K2S (Fm-3m, fluorite, approximate) by measurement -> melting point 948 °C
GaAs by measurement -> melting point 1240 °C
CdLa2S4 (I-43d, Th3P4 type, congruent) by measurement -> melting point 1600 °C
K2CeCl5 by measurement -> melting point 623 °C
AlCl3 (under its own vapour pressure, above sublimation point) by measurement -> melting point 192 °C
InSb (F-43m, zincblende) by measurement -> melting point 530 °C
PaCl5 by measurement -> melting point 306 °C
Al6Si2O13 (mullite, congruent, approximate) by measurement -> melting point 1850 °C
CaSO4 (Cmcm, anhydrite, approximate) by measurement -> melting point 1450 °C
VC (fcc) by measurement -> melting point 2650 °C
Cr2B (tetragonal) by measurement -> melting point 1890 °C
YAlO3 (Nd-doped) by measurement -> melting point 1870 °C
Ta4HfC5 (solid solution 4TaC-HfC) by measurement -> melting point 3940 °C
Zn(NO3)2(H2O)6 (congruent, hydrate) by measurement -> melting point 36 °C
VOCl3 by measurement -> melting point -79 °C
AlSb by measurement -> melting point 1070 °C
Fe (triple point temperature) by measurement -> melting point 1540 °C
CsCl by measurement -> melting point 635 °C
Na2HPO4(H2O)12 (incongruent) by measurement -> melting point 35 °C
Cu (whisker) by measurement -> melting point 1080 °C
CuInSe2 by measurement -> melting point 990 °C
Be by measurement -> melting point 1290 °C
KTaO3 (Pm-3m, cubic perovskite) by measurement -> melting point 1360 °C
Pu (epsilon, body-centred cubic, approximate value) by measurement -> melting point 640 °C